Measured properties

When MoS2 (average of local nanoscale tip contacts on thin flake, ideality factor 1.6, with Pt, 300 K) is measured, the Schottky barrier for electrons is 300 meV.

When MoS2 (few-layer, n-type, at flatband voltage, approximate, with Ni) is measured, the Schottky barrier for electrons is 150 meV.